Reported measurements

By experiment, one obtains for ZnS (0 K) a band gap of 3.85 eV. By experiment, one obtains for As2Se3 (direct, 10 K) a band gap of 2.15 eV. Measurements on Xe (solid, ionization to conduction band bottom) yield a band gap of 9.28 eV. By experiment, one obtains for TiO2 (P42/mnm, rutile, bulk) a band gap of 3.03 eV. By experiment, one obtains for CuBr (γ, cubic, direct, at low temperature) a band gap of 3.08 eV. Measurements on SiC (P63mc, 4H, indirect, 300 K) yield a band gap of 3.23 eV. Measurements on K0.3MoO3 (blue bronze, approximate, low-temperature insulating state below 180 K transition, resistivity vs temperature) yield a band gap of 0.15 eV. By experiment, one obtains for PbTe (Fm-3m, rocksalt, at L point, 298 K) a band gap of 0.29 eV. By experiment, one obtains for AgGaTe2 (I-42d, chalcopyrite, direct, 300 K) a band gap of 1.31 eV. By experiment, one obtains for Sr5Ta4O15 (powder, hexagonal) a band gap of 4.75 eV. Measurements on AgInTe2 (I-42d, chalcopyrite, direct, 300 K) yield a band gap of 1.03 eV. Measurements on AlP yield a band gap of 2.49 eV.